{"formula": "CaF2 (Fm-3m, fluorite)", "source": "measured", "elastic constant C11 [GPa]": 163.8}